Measured properties

Ce5Ni1.4Sn1.6 (I4/mcm, Cr5B3 type) by measurement -> unit cell a = 7.97 Å, c = 13.59 Å
Tb2Fe17N3 by measurement -> unit cell a = 8.66 Å, c = 12.66 Å
KIO3 (cubic) by measurement -> unit cell a = 4.46 Å
Mn4Si7 (P-4c2, Nowotny chimney ladder, tetragonal) by measurement -> unit cell a = 5.52 Å, c = 17.46 Å
Hf5Sb3Zn (P63/mcm, Hf5Sn3Cu type) by measurement -> unit cell a = 8.51 Å, c = 5.75 Å
KH2PO4 (orthorhombic, ferroelectric, 116 K) by measurement -> unit cell a = 10.53 Å, b = 10.44 Å, c = 6.9 Å
NaB15 by measurement -> unit cell a = 5.85 Å, b = 8.41 Å, c = 10.25 Å
CaSO3(H2O)0.5 (hannebachite) by measurement -> unit cell a = 6.47 Å, b = 9.78 Å, c = 10.65 Å
VO(PO4) (P4/n, α) by measurement -> unit cell a = 6.01 Å
Ba2FeMoO6 (cubic double perovskite) by measurement -> unit cell a = 8.07 Å
Cd (hexagonal) by measurement -> unit cell a = 3 Å, c = 5.6 Å
CaWO4 (I41/a, scheelite) by measurement -> unit cell a = 5.25 Å, c = 11.37 Å